Values from experiment

## RbBe2BO3F2 (R32, at 546 nm)
Measured results
birefringence: 0.0751

## AlO(OH) (at 589 nm, boehmite)
Measured results
birefringence: 0.02

## Ca2Mg5Si8O22(OH)2 (C2/m, tremolite)
Measured results
birefringence: 0.0265

## Ca(BF4)2 (at 589 nm)
Measured results
birefringence: 0.002